Laboratory data

formula & method & longitudinal speed of sound [m/s] \\
\hline
UBe13 (along a) & experiment & 6500 \\